For MgAl, the band gap is zero. Li2MgSnSe4 exhibits a band gap of 2.62 eV. $E_g$(Mg2SnS4) = 2.05 eV. InMg3 has a band gap of 0 eV. It is a metal.